Experimental results

Si (diamond structure, for Si-Si) | lab-measured | bond length 2.35 Å
Li2WO4 (R-3, phenakite type, for W-O) | lab-measured | bond length 1.79 Å
Sm2O3 (B-type monoclinic, shortest of many Sm-O distances, for Sm-O) | lab-measured | bond length 2.25 Å
CuFe2S3 (Pnma, cubanite, shortest of 4 bonds, for Cu-S) | lab-measured | bond length 2.25 Å
IBr (Cmc21, intramolecular, for I-Br, 293 K) | lab-measured | bond length 2.52 Å
NbSe3 (Se pair in the tightly paired chains, for Se-Se) | lab-measured | bond length 2.37 Å
MnWO4 (P2/c, huebnerite, shortest of three distances, for Mn-O) | lab-measured | bond length 2.081 Å
Bi2Mo3O12 (powder, ordered defect scheelite, Mo(3)-O(6) weak bond, longest of five, for Mo-O) | lab-measured | bond length 2.48 Å
SO3 (β (asbestos), bridging oxygen, for S-O) | lab-measured | bond length 1.59 Å
(NH4)2Ru(NO)Cl5 (equatorial Cl, average, for Ru-Cl) | lab-measured | bond length 2.38 Å
Cu(NH3)4I6 (for Cu-N) | lab-measured | bond length 2.04 Å
Kr (cF4, for Kr-Kr, 4.2 K) | lab-measured | bond length 3.992 Å
CrO2 (P42/mnm, powder, rutile, two equal bonds of MX6 octahedron, for Cr-O, 10 K) | lab-measured | bond length 1.8877 Å
SnI2 (shortest of several unequal bonds, for Sn-I) | lab-measured | bond length 3 Å
Li0.25Nd0.75Mg0.25Ti0.75O3 (Pnma, ceramic, orthorhombic perovskite, shortest, site shared by Mg and Ti, for Ti-O) | lab-measured | bond length 1.979 Å
HI3O8 (shorter of two I=O bonds in HOIO2 unit, for I-O) | lab-measured | bond length 1.79 Å
SrCo2P2 (I4/mmm, ThCr2Si2 type, for Sr-P) | lab-measured | bond length 3.18 Å
KHSeO4 (Se-OH bond, to hydroxyl oxygen, for Se-O) | lab-measured | bond length 1.724 Å
KCrF3 (powder, two short bonds, four longer, for Cr-F) | lab-measured | bond length 2 Å
Bi2Ge3O9 (three short bonds of distorted octahedron, for Bi-O) | lab-measured | bond length 2.14 Å
Li2SO4(H2O) (water-water hydrogen bond, for O-H) | lab-measured | bond length 0.95 Å
ThB4 (P4/mbm, ThB4 type, shortest B-B, between B6 octahedra along c, for B-B) | lab-measured | bond length 1.74 Å
K2SO4 (Pnma, β, mean in sulfate ion, for S-O) | lab-measured | bond length 1.449 Å
(NH4)2MoBr5(H2O) (for Mo-O) | lab-measured | bond length 2.185 Å
RuSb2 (Pnnm, marcasite/loellingite type, two of the six cation-anion bonds, for Ru-Sb, 298 K) | lab-measured | bond length 2.618 Å
Hf2S (anti-2H NbS2 type, for Hf-S) | lab-measured | bond length 2.63 Å
KI (NaCl type, for K-I) | lab-measured | bond length 3.53 Å
NaCuF3 (shortest 2 of 6 bonds, for Cu-F) | lab-measured | bond length 1.88 Å
KAu(CN)4(H2O) (P212121, orthorhombic, shortest of four Au-C distances, for Au-C) | lab-measured | bond length 1.955 Å
Si0.5Ge0.5 (Fd-3m, diamond, mean nearest-neighbour distance, 1:1 solid solution) | lab-measured | bond length 2.4 Å
Th2N2Se (P-3m1, Ce2O2S type, mean of 4 bonds, for Th-N) | lab-measured | bond length 2.39 Å
K3Ti8O17 (C2/m, shortest Ti-O, Ti(2)-O(2), for Ti-O) | lab-measured | bond length 1.67 Å